Q: What quadrupole splitting has been measured for FeAsS (arsenopyrite, for Fe, 77 K)?
A: 1.07 mm/s.